{"formula": "C (atomisation enthalpy at 298 K, 298 K)", "source": "experimental", "cohesive energy [kJ/mol]": 717}
{"formula": "Fe (sublimation energy at 298 K, 298 K)", "source": "experimental", "cohesive energy [kJ/mol]": 416}
{"formula": "Yb (standard enthalpy of atomisation from the element's standard state, not 0 K energy)", "source": "experimental", "cohesive energy [kJ/mol]": 152}
{"formula": "Mg (atomisation enthalpy at 298 K, from standard state, 298 K)", "source": "experimental", "cohesive energy [kJ/mol]": 146.4}
{"formula": "K", "source": "experimental", "cohesive energy [kJ/mol]": 90}
{"formula": "Na (standard enthalpy of atomization, 298 K)", "source": "experimental", "cohesive energy [kJ/mol]": 108}
{"formula": "Co3O4 (atomisation enthalpy at 298 K, 298.15 K)", "source": "experimental", "cohesive energy [kJ/mol]": 3162}
{"formula": "Fe (enthalpy of atomization at 25 C, 298 K)", "source": "experimental", "cohesive energy [kJ/mol]": 406}
{"formula": "Ti (enthalpy of formation of the gas at 298 K, 298.15 K)", "source": "experimental", "cohesive energy [kJ/mol]": 469.9}
{"formula": "Au (enthalpy of atomisation at 298 K, 298 K)", "source": "experimental", "cohesive energy [kJ/mol]": 344}
{"formula": "Sc (enthalpy of atomization)", "source": "experimental", "cohesive energy [kJ/mol]": 377.8}
{"formula": "Os (enthalpy of atomisation at 298 K, 298 K)", "source": "experimental", "cohesive energy [kJ/mol]": 790.2}
{"formula": "K (enthalpy of atomization at 298 K, 298 K)", "source": "experimental", "cohesive energy [kJ/mol]": 89.24}
{"formula": "KF", "source": "experimental", "cohesive energy [kJ/mol]": 731}
{"formula": "Ge (enthalpy of atomization)", "source": "experimental", "cohesive energy [kJ/mol]": 377}
{"formula": "Hf (atomization enthalpy at 298 K, 298 K)", "source": "experimental", "cohesive energy [kJ/mol]": 607}